- Sr3Al3Si13O2N21 (powder, monoclinic, calculated from lattice parameters): density (experimental) 3.5 g/cm³
- GaAs: density (experimental) 5.3 g/cm³
- CaFe(SiO3)2 (hedenbergite, specific gravity, natural mineral): density (experimental) 3.5 g/cm³
- NaEr(SO4)2: density (experimental) 4.1 g/cm³
- Na3.26Sr2.74InP4 (hexagonal, 200 K): density (experimental) 3.2 g/cm³
- CuGaS2 (I-42d, chalcopyrite): density (experimental) 4.3 g/cm³
- Sb2S3 (stibnite, approximate specific gravity of mineral): density (experimental) 4.6 g/cm³
- Y3Al5O12 (Ia-3d, garnet, lightly Cr4+-doped): density (experimental) 4.6 g/cm³
- ZnO (P63mc, film, wurtzite, as-deposited by thermal ALD): density (experimental) 5.6 g/cm³
- InTe (solid at the melting point, 969 K): density (experimental) 5.9 g/cm³
- AmI3: density (experimental) 6.9 g/cm³
- Na3Sr(PO4)(CO3) (P21, crawfordite, natural sample, about 0.81 Sr per formula): density (experimental) 3 g/cm³
- NaNH4HPO4(H2O)4 (given as specific gravity): density (experimental) 1.6 g/cm³
- P4N4Cl8 (cyclic tetramer): density (experimental) 2.2 g/cm³
- Se (amorphous, film, stabilized a-Se, vacuum deposited): density (experimental) 4.3 g/cm³
- AsS (realgar, α, 292 K): density (experimental) 3.5 g/cm³